Ag2S (P21/c, acanthite) by measurement -> density 7.24 g/cm³
K2SeS2O6 (P21/c, monoclinic) by measurement -> density 2.56 g/cm³